{"formula": "Pu (P21/m, α, monoclinic, 293 K)", "source": "lab-measured", "resistivity [μΩ cm]": 145}
{"formula": "NbN (δ, cubic)", "source": "lab-measured", "resistivity [μΩ cm]": 85}
{"formula": "Ag (Fm-3m, fcc, 99.999% pure or purer bulk, 273.15 K)", "source": "lab-measured", "resistivity [μΩ cm]": 1.467}
{"formula": "Zr (ideal, residual resistivity subtracted, 250 K)", "source": "lab-measured", "resistivity [μΩ cm]": 34.6}
{"formula": "Ag (bulk)", "source": "lab-measured", "resistivity [μΩ cm]": 1.57}
{"formula": "Pd (500 K)", "source": "lab-measured", "resistivity [μΩ cm]": 17.848}
{"formula": "SrRuO3 (pseudo-cubic perovskite, 298 K)", "source": "lab-measured", "resistivity [μΩ cm]": 280}
{"formula": "Cr (ideal, residual resistivity subtracted, 80 K)", "source": "lab-measured", "resistivity [μΩ cm]": 0.81}
{"formula": "Cs (bcc, 298 K)", "source": "lab-measured", "resistivity [μΩ cm]": 20.8}
{"formula": "Cu0.970Pd0.030 (polycrystal, 400 K)", "source": "lab-measured", "resistivity [μΩ cm]": 5.08}
{"formula": "KC8 (conductivity, in the basal plane, 298 K)", "source": "lab-measured", "resistivity [μΩ cm]": 8.33}
{"formula": "Cu (technical-grade copper)", "source": "lab-measured", "resistivity [μΩ cm]": 1.72}
{"formula": "Ag0.942Pt0.058 (polycrystal, annealed)", "source": "lab-measured", "resistivity [μΩ cm]": 5.8}
{"formula": "Cs (Im-3m, bcc, 295 K)", "source": "lab-measured", "resistivity [μΩ cm]": 20.8}
{"formula": "Zn (heading says room temperature, text says near 0 C, along c)", "source": "lab-measured", "resistivity [μΩ cm]": 6}
{"formula": "W (273 K)", "source": "lab-measured", "resistivity [μΩ cm]": 4.94}